Reported measurements

- CuO (273 K): heat capacity (measured) 41.3 J/(mol K)
- S (orthorhombic, 298.15 K): heat capacity (measured) 22.64 J/(mol K)
- Bi2O3 (273 K): heat capacity (measured) 109.27 J/(mol K)
- Ir (Fm-3m, fcc): heat capacity (measured) 25.9 J/(mol K)
- Sn (β, 298 K): heat capacity (measured) 26.3 J/(mol K)
- SiC (P63mc, 4H, 298 K): heat capacity (measured) 27.6 J/(mol K)
- NaAl2(AlSi3O10)(OH)2 (paragonite, 298.15 K): heat capacity (measured) 321.5 J/(mol K)
- S: heat capacity (measured) 22.97 J/(mol K)
- B2O3 (amorphous, 298 K): heat capacity (measured) 62 J/(mol K)
- Cu (Fm-3m, fcc): heat capacity (measured) 23.94 J/(mol K)
- Ni3S2 (298 K): heat capacity (measured) 117.74 J/(mol K)
- FeS2 (pyrite): heat capacity (measured) 65.55 J/(mol K)
- S (α, mean over 0 to 100 °C, 273 to 373 K): heat capacity (measured) 23.4 J/(mol K)
- SrSO4 (celestite, 298 K): heat capacity (measured) 101.7 J/(mol K)
- Hf (commercially pure, 0.2-3% Zr, 298 K): heat capacity (measured) 25.7 J/(mol K)
- W (mean over 0 to 100 C, 273 to 373 K): heat capacity (measured) 23.9 J/(mol K)
- (NH4)2SO4 (mascagnite, 298 K): heat capacity (measured) 187.48 J/(mol K)
- Fe (polycrystal, commercial-purity Armco iron): heat capacity (measured) 25.2 J/(mol K)
- Pd (mean over the range, 273 to 373 K): heat capacity (measured) 26.3 J/(mol K)
- AgCl (298.15 K): heat capacity (measured) 52.886 J/(mol K)
- CrCl2 (Pnnm, orthorhombic, 298 K): heat capacity (measured) 70.65 J/(mol K)
- Sb (metal, 298 K): heat capacity (measured) 25.23 J/(mol K)
- SiO2 (low quartz (α), 298 K): heat capacity (measured) 44.39 J/(mol K)
- Ag (approximate, 293 K): heat capacity (measured) 25.1 J/(mol K)
- La (mean over the range, 273 to 373 K): heat capacity (measured) 26 J/(mol K)
- CuZn (298 K): heat capacity (measured) 49.2 J/(mol K)
- Sn (grey, 298 K): heat capacity (measured) 26 J/(mol K)
- Pb2SO5 (298 K): heat capacity (measured) 150.16 J/(mol K)
- Cu2O (Pn-3m, cuprite, 298.15 K): heat capacity (measured) 62.5 J/(mol K)
- Na3VO4 (298 K): heat capacity (measured) 164.85 J/(mol K)
- MnCO3 (R-3c, rhodochrosite, 298 K): heat capacity (measured) 81.5 J/(mol K)
- Mg2SiO4 (forsterite, 298 K): heat capacity (measured) 118 J/(mol K)